Measurements on SiC (ceramic, sintered with B additive, 3.10 g/cm3) yield a Young's modulus of 420 GPa. Measurements on Ti (P63/mmc, polycrystal, α, hcp, texture-free, 298 K) yield a Young's modulus of 115 GPa. Measurements on InP (F-43m, zincblende, derived from measured elastic constants, along [011], 300 K) yield a Young's modulus of 93.03 GPa. By experiment, one obtains for Be2C (ceramic, sintered) a Young's modulus of 340 GPa. Measurements on H2O (ice) yield a Young's modulus of 9.9 GPa. By experiment, one obtains for TiO2 a Young's modulus of 293 GPa. By experiment, one obtains for TiB2 (hexagonal, whisker) a Young's modulus of 430 GPa.